Reported measurements

## Os (residual resistivity subtracted, 80 K)
Measured results
resistivity: 1.1 μΩ cm

## Nb (polycrystal, 99.2 wt% Nb, 0.3 wt% Ta, 293 K)
Measured results
resistivity: 15 μΩ cm

## Sc (P63/mmc, hcp, α, along c, 300 K)
Measured results
resistivity: 27 μΩ cm

## Cu (high purity, 373 K)
Measured results
resistivity: 2.2 μΩ cm

## Ti (polycrystal, 273 K)
Measured results
resistivity: 39 μΩ cm

## Ni (273 K)
Measured results
resistivity: 6.1 μΩ cm

## Tc (hcp, 298 K)
Measured results
resistivity: 20 μΩ cm

## C (graphite, pyrolytic graphite, in the basal plane, 298 K)
Measured results
resistivity: 400 μΩ cm

## Sn (273 K)
Measured results
resistivity: 10 μΩ cm

## W (electrical conductivity, 293 K)
Measured results
resistivity: 5.6 μΩ cm

## Fe
Measured results
resistivity: 9.1 μΩ cm

## C16ICl (conductivity, in the basal plane, 298 K)
Measured results
resistivity: 2.9 μΩ cm

## Pr (ideal, residual resistivity subtracted, 250 K)
Measured results
resistivity: 61 μΩ cm

## TiC (approximate value, 298 K)
Measured results
resistivity: 110 μΩ cm

## Pt0.9365Ni0.0635 (polycrystal, annealed)
Measured results
resistivity: 15 μΩ cm

## Pt (293 K)
Measured results
resistivity: 11 μΩ cm

## Ti (bulk)
Measured results
resistivity: 48 μΩ cm

## Fe (Cioffi pure iron, impurities below 0.05 wt%)
Measured results
resistivity: 10 μΩ cm

## W (conductivity, phonon-limited (ideal) part, 300 K)
Measured results
resistivity: 5.3 μΩ cm

## ZnAu (298 K)
Measured results
resistivity: 7.9 μΩ cm

## Fe0.052Ni0.948 (293 K)
Measured results
resistivity: 11 μΩ cm

## Al (typical conductor material)
Measured results
resistivity: 2.8 μΩ cm

## NbSi2 (P6222, CrSi2 type, along c, 298 K)
Measured results
resistivity: 22 μΩ cm

## Nd (polycrystal, 273.2 K)
Measured results
resistivity: 61 μΩ cm